By experiment, one obtains for Sb2Te3 (R-3m, tetradymite structure, 25 g load) a Vickers hardness of 50 kgf/mm².
Measurements on U (polycrystal, extruded from powder at 850 C, 94% reduction, density 18.85 g/cm3) yield a Vickers hardness of 268 kgf/mm².
Measurements on Pt0.9324Mn0.0676 (polycrystal, solution treated and water quenched) yield a Vickers hardness of 102 kgf/mm².
By experiment, one obtains for CuFeSe2 (Pm-3m, eskebornite, average, 15 g load) a Vickers hardness of 204 kgf/mm².
Measurements on Cu3Sn (ε, primary grains in Cu-70%Sn alloy, static solidification, sample bottom) yield a Vickers hardness of 355.5 kgf/mm².
Measurements on Zr0.8Dy0.2O1.9 (Fm-3m, polycrystal, cubic fluorite, arc-melted, 50 g load, nominal composition) yield a Vickers hardness of 1450 kgf/mm².
By experiment, one obtains for Mo (Im-3m, bcc, annealed, 298 K) a Vickers hardness of 200 kgf/mm².
Measurements on Mg12Ce (second-phase crystals in Mg alloy, 423 K) yield a Vickers hardness of 152 kgf/mm².
By experiment, one obtains for Cu0.683Ni0.317 (polycrystal, annealed, typical value) a Vickers hardness of 80 kgf/mm².
By experiment, one obtains for Ag2S (acanthite, mean of values ranging 20-91, natural mineral) a Vickers hardness of 42 kgf/mm².
Measurements on Ag0.942Pt0.058 (polycrystal, annealed) yield a Vickers hardness of 40 kgf/mm².
By experiment, one obtains for Ta2O5 (film, about 1 um sputtered coating on stainless steel) a Vickers hardness of 846.4 kgf/mm².
By experiment, one obtains for TiO (load 0.05 kgf) a Vickers hardness of 1900 kgf/mm².
Measurements on TiRh3 (approximate, 1200 K) yield a Vickers hardness of 140 kgf/mm².
Measurements on TiO2 yield a Vickers hardness of 1078 kgf/mm².
Measurements on ZrC yield a Vickers hardness of 2840 kgf/mm².
By experiment, one obtains for HfO2 a Vickers hardness of 1500 kgf/mm².
By experiment, one obtains for WC ((0001) face, hexagonal) a Vickers hardness of 2100 kgf/mm².
By experiment, one obtains for ZnO (zincite, natural mineral, 100 g load, parallel to cleavage) a Vickers hardness of 304 kgf/mm².
By experiment, one obtains for ZrO2 (ceramic) a Vickers hardness of 1200 kgf/mm².
By experiment, one obtains for Pt0.865Co0.135 (annealed, composition converted from wt%) a Vickers hardness of 135 kgf/mm².
By experiment, one obtains for C (diamond) a Vickers hardness of 7000 kgf/mm².
Measurements on SiO2 (quartz) yield a Vickers hardness of 1060 kgf/mm².
Measurements on Pr (α) yield a Vickers hardness of 43 kgf/mm².